Values from experiment

- Gd2O3 (298.15 K): formation enthalpy (measured) -1826.9 kJ/mol